For AuZn, the bandgap is zero. UAu2Al is metallic, so its bandgap is 0 eV.